Laboratory data

[lab-measured] MnAl(PO3OH)2(OH)(H2O)6 (sinkankasite, triclinic): unit cell = c = 6.86 Å
[lab-measured] BaFe12O19 (film, M-type hexaferrite, 298 K): unit cell = c = 23.2 Å
[lab-measured] BC1.2N (cubic, C content uncertain by 0.2): unit cell = a = 3.6 Å
[lab-measured] CePtAl2 (polycrystal, MgCuAl2 type): unit cell = a = 4.22 Å, b = 11.06 Å, c = 7.03 Å